| composition | quadrupole splitting [mm/s], lab-measured |
|---|---|
| Fe2O3 (alpha, magnetically split, for Fe, 300 K) | 0.2 |